Values from experiment

composition, source, saturation magnetisation [T]
MnSb (293 K), experimental, 0.89
"Mg0.5Zn0.5Fe2O4 (Fd-3m, ceramic, spinel, commercial ferrite, approximate composition)", experimental, 0.26
Eu2ErFe4.3Ga0.7O12, experimental, 0.025
Y2Fe17C3 (298 K), experimental, 1.2
"Ca3Fe3.1V1.5Sc0.4O12 (garnet, 293 K)", experimental, 0.015
"Fe2O3 (maghemite (γ), 298 K)", experimental, 0.53
Fe (low-temperature saturation value), experimental, 2.2
"Li0.5Fe2.5O4 (Fd-3m, spinel)", experimental, 0.35
"Fe3O4 (Fd-3m, magnetite, inverse spinel)", experimental, 0.6
"Y3GaFe4O12 (garnet, 293 K)", experimental, 0.03
"BaCo0.75Zn0.75Fe16.5O27 (W-type hexaferrite, 298 K)", experimental, 0.45
"Co0.81Cr0.19 (P63/mmc, film, hcp, sputtered, 200 nm thick, on Ge/SiO2/Si, 298 K)", experimental, 0.63
Fe (293 K), experimental, 2.2
"Y3Fe5O12 (garnet, 0 K)", experimental, 0.24
"Y2.3Eu0.66Tb0.04Fe3.85Ga1.15O12 (Ia-3d, film, garnet)", experimental, 0.018
"Fe80Mo12Sm8 (I4/mmm, ThMn12 type)", experimental, 1
"NiMn0.02Fe1.8Al0.2O4 (polycrystal, corrected to X-ray density, 298 K)", experimental, 0.22
"YFeO3 (orthoferrite, weak net moment)", experimental, 0.011
"NdFe11TiN1.5 (I4/mmm, ThMn12 type, 298 K)", experimental, 1.5
"Fe0.562Ni0.438 (saturation induction, 45 Permalloy, composition converted from wt%)", experimental, 1.6
"Fe0.942Si0.058 (3 wt% Si, grain-oriented, 298 K)", experimental, 2
"Fe3O4 (film, 60 nm reactively sputtered film, 298 K)", experimental, 0.56
"Ba2Ni2Fe12O22 (Y-type hexagonal ferrite, 293 K)", experimental, 0.16
"Dy (orthorhombic, 0 K)", experimental, 3.7